Measured properties

composition	standard entropy (measured) [J/(mol K)]
Al2Si4O10(OH)2 (pyrophyllite, 298.15 K)	236.81
SrBr2 (calorimetric, extrapolated below 60 K, 298 K)	143.4
WO3 (298 K)	75.898
UAsS (298.15 K)	114.5
CaS (298 K)	56.6
PdO (298 K)	33.5
EuBr2 (tetragonal)	168
FeBr2 (298 K)	140
Mg2(OH)2CO3(H2O)3 (artinite, 298.15 K)	232.9
K2Si4O9 (298 K)	265.8
PbBi4Te7 (298 K)	655
Ta2N (298 K)	74.5